In the laboratory, Mg3Si4O10(OH)2 (P-1, talc, from X-ray cell) shows a density of 2.8 g/cm³. In the laboratory, La2O3 (hexagonal) shows a density of 6.5 g/cm³. According to lab measurements, Rb2NaVF6 (Fm-3m, powder, elpasolite) has a density of 3.9 g/cm³. In the laboratory, V2O3 (karelianite) shows a density of 5 g/cm³. In the laboratory, Ho (hexagonal, 293 K) shows a density of 8.8 g/cm³. According to lab measurements, Fe3(PO4)2(H2O)8 (vivianite) has a density of 2.7 g/cm³. According to lab measurements, Ti (α, 293 K) has a density of 4.5 g/cm³. In the laboratory, Fe3Al2Si3O12 (Ia-3d, almandine garnet) shows a density of 4.3 g/cm³. According to lab measurements, PuO (cubic, 298 K) has a density of 14 g/cm³. In the laboratory, H2O (P63/mmc, ice Ih, 273 K) shows a density of 0.92 g/cm³. In the laboratory, LiHo(MoO4)2(H2O)2 (powder, 298 K) shows a density of 4.1 g/cm³. According to lab measurements, LuB4 (tetragonal, theoretical density from lattice) has a density of 7.4 g/cm³. According to lab measurements, Ba3Pt2O7 (P-62c, hexagonal) has a density of 8 g/cm³. According to lab measurements, TaS2 has a density of 6.9 g/cm³. In the laboratory, Gd (listed as specific gravity) shows a density of 7.9 g/cm³. According to lab measurements, Eu (bcc) has a density of 5.3 g/cm³. According to lab measurements, Fe2O3 (R-3c, polycrystal, hematite (α), natural crystals) has a density of 5.3 g/cm³. According to lab measurements, Bi0.85La0.15FeO3 (ceramic, X-ray density, nominal composition, minor impurity phases present) has a density of 8.2 g/cm³. In the laboratory, Re3W2 (approximate) shows a density of 20 g/cm³. According to lab measurements, (ZrO2)0.855(Gd2O3)0.145 has a density of 6.7 g/cm³. In the laboratory, BI3 (298 K) shows a density of 4 g/cm³. According to lab measurements, Lu3Al5O12 (garnet, Ce-doped) has a density of 6.7 g/cm³. According to lab measurements, Ga2S3 (298 K) has a density of 3.6 g/cm³. According to lab measurements, Mg3SO4B2O4(OH)2(H2O)4 (sulfoborite) has a density of 2.4 g/cm³. In the laboratory, TiO2 (I41/amd, anatase, specific gravity) shows a density of 3.9 g/cm³. According to lab measurements, Pd3SbTe4 (Fm-3m, borovskite, calculated from X-ray cell) has a density of 8.1 g/cm³. In the laboratory, MnSn(OH)6 (P42/n, tetrawickmanite) shows a density of 3.8 g/cm³. According to lab measurements, Bi12SiO20 has a density of 9.2 g/cm³. In the laboratory, MgO (420 K) shows a density of 3.6 g/cm³. According to lab measurements, NH4Al(SO4)2(H2O)12 (alum, 298 K) has a density of 1.6 g/cm³. In the laboratory, Al (293 K) shows a density of 2.7 g/cm³. According to lab measurements, Ag2CdGeS4 (orthorhombic, calculated from X-ray cell) has a density of 4.8 g/cm³.